What is the band gap of B2O3? It is 9.0 eV.

Another example is CsH3(SeO3)2, with a band gap of about 4.77 eV.